Measured properties

compound, source, refractive index
KCl (average index), experimental, 1.5
"CaTiSiO5 (at 589 nm, titanite, middle principal value)", experimental, 1.9
"LiAlSi2O6 (at 589 nm, spodumene, middle principal value)", experimental, 1.7
"P2O5 (at 589 nm, orthorhombic, metastable phase, least principal value)", experimental, 1.5